Values from experiment

Experiment gives Cu26Nb2Sn6S32 (polycrystal, cubic, hot-pressed sintered compact) a unit cell of a = 10.872 Å. Experiment gives RhCr3 (Pm-3n, β A15, annealed at 1200 °C) a unit cell of a = 4.656 Å. Experiment gives LaLuO3 (orthorhombic perovskite, 298 K) a unit cell of a = 5.795 Å, b = 6 Å, c = 8.35 Å. Experiment gives SiO2 (α-tridymite, orthorhombic cell, Z = 64) a unit cell of a = 9.88 Å, b = 17.1 Å, c = 16.3 Å.